{"formula": "AgBr (collinear interstitialcy jump, for Ag)", "source": "experimental", "interstitial migration energy [eV]": 0.04}